Laboratory data

According to lab measurements, Al2O3 (298 K) has an elastic constant C13 of 117 GPa. According to lab measurements, SrSO4 (celestite, 298 K) has an elastic constant C13 of 60 GPa. In the laboratory, Al2O3 (trigonal, 298 K) shows an elastic constant C13 of 115 GPa. In the laboratory, Ca5(PO4)3F (fluorapatite, natural crystal, 298 K) shows an elastic constant C13 of 58 GPa.